Values from experiment

Co (ε, hcp, for Co-Co) by measurement -> bond length 2.5045 Å
Tm3Fe5O12 (Ia-3d, garnet, octahedral Fe site, for Fe-O, 673 K) by measurement -> bond length 2.007 Å